{"formula": "IrGe (MnP type (B31), Pbnm setting)", "source": "lab-measured", "unit cell": "a = 6.281 Å, b = 5.611 Å, c = 3.49 Å"}
{"formula": "LaMn0.6Fe0.4O3 (perovskite, Pbnm)", "source": "lab-measured", "unit cell": "a = 5.534 Å, b = 5.521 Å, c = 7.817 Å"}
{"formula": "Te2Br (orthorhombic)", "source": "lab-measured", "unit cell": "a = 14.922 Å, b = 12.842 Å, c = 4.002 Å"}
{"formula": "K2TcH9 (hexagonal, K2ReH9 type)", "source": "lab-measured", "unit cell": "a = 9.64 Å, c = 5.56 Å"}